Experimental results

Al3(OH)3(PO4)2(H2O)5 (at 589 nm, wavellite) by measurement -> birefringence 0.025